Measured properties

## Fe (polycrystal, commercial purity)
Experimental results
heat capacity: 25.28 J/(mol K)